- Fe3(PO4)2(H2O)8 (relative to alpha-Fe; site with 2.50 mm/s splitting, for Fe, 298 K): isomer shift (measured) 1.2 mm/s
- Gd3Fe62B14 (relative to alpha-Fe, subspectrum Fe2, site not assigned, for Fe, 300 K): isomer shift (measured) 0.11 mm/s
- Fe2O3 (hematite, relative to metallic iron foil; red pigment in mural fragment, for Fe, 298 K): isomer shift (measured) 0.37 mm/s
- FeN0.105 (austenite (fcc), vs α-Fe at RT; Fe with no N in first shell, n in second; ordered-structure fit, for Fe): isomer shift (measured) 0.05 mm/s
- SbTeI (relative to BaSnO3 source, for Sb, 4.2 K): isomer shift (measured) -14 mm/s
- LaFeAsO (powder, relative to alpha-Fe, for Fe, 298 K): isomer shift (measured) 0.45 mm/s
- Fe3O4 (Fd-3m, magnetite, inverse spinel, relative to alpha-Fe, octahedral B site, for Fe, 298 K): isomer shift (measured) 0.65 mm/s
- H2TeO3 (against 125I/Cu, at liquid nitrogen temperature, for Te): isomer shift (measured) 1 mm/s